Task: give the experimental result for H2O (hexagonal, along c, 257 K).
Answer: transverse speed of sound 1.84 km/s

Q: What transverse speed of sound has been measured for B4C (ceramic, 298 K)?
A: 8.84 km/s.

Q: What transverse speed of sound has been measured for AlN (P63mc, wurtzite, polarised along [010], derived from elastic constants, along [100])?
A: 6.36 km/s.

Task: give the experimental result for Pb (slow mode, rho v^2 = (C11-C12)/2, along [110]).
Answer: transverse speed of sound 0.66 km/s

Q: What transverse speed of sound has been measured for NiO (293 K)?
A: 3.68 km/s.

Q: What transverse speed of sound has been measured for CaMgSi2O6 (diopside, displacement along [1-10], along [110])?
A: 3.94 km/s.

Task: give the experimental result for Fe2SiO4 (Pnma, polycrystal, olivine structure, bulk density 4.287 g/cm3).
Answer: transverse speed of sound 3.42 km/s

Q: What transverse speed of sound has been measured for Au (along [111], 293 K)?
A: 1.1 km/s.